NaBrO3 (extrinsic, for Na) | experimental | activation energy of ionic conduction 0.22 eV
KBr (extrinsic, low-temperature range, 523 to 673 K) | experimental | activation energy of ionic conduction 0.97 eV
PbCl2 (near melting point) | experimental | activation energy of ionic conduction 0.47 eV
PbI2 (lower temperature range, probably extrinsic, 423 to 548 K) | experimental | activation energy of ionic conduction 0.41 eV
Na3Zr2Si2PO12 (R-3c, NASICON, rhombohedral, for Na, 573 K) | experimental | activation energy of ionic conduction 0.2 eV
Na2SiS3 (amorphous, glass, dc conductivity, for Na) | experimental | activation energy of ionic conduction 0.43 eV
Th0.97Ca0.03O1.97 (ceramic, fluorite, total conductivity in air, below 1100 C, for O) | experimental | activation energy of ionic conduction 1.2 eV
Gd2Zr2O7 (Fd-3m, ceramic, pyrochlore, intrinsic, bulk, from ln(sigma T), common value for 40-100% Zr, for O, 873 to 1673 K) | experimental | activation energy of ionic conduction 0.8 eV
NaCl (extrinsic, low-temperature range) | experimental | activation energy of ionic conduction 0.86 eV
AgCl (cation vacancy contribution, for Ag, 323 to 523 K) | experimental | activation energy of ionic conduction 0.97 eV
Li2P2S6 (C2/m, approximate value, for Li) | experimental | activation energy of ionic conduction 0.48 eV
(Bi2O3)0.75(Y2O3)0.25 (dopant percentage taken as mol%, for O) | experimental | activation energy of ionic conduction 0.6 eV